## Ge (acceptor, substitutional, ionisation energy, for B)
Experimental results
defect level above the valence band: 0.01 eV

## Ge (deep level of multiply occupiable impurity, for Cu)
Experimental results
defect level above the valence band: 0.04 eV

## InP (acceptor, neutral/Co2+, for Co)
Experimental results
defect level above the valence band: 0.24 eV

## Si (ion-implanted at Si-SiO2 interface, for Cu)
Experimental results
defect level above the valence band: 0.53 eV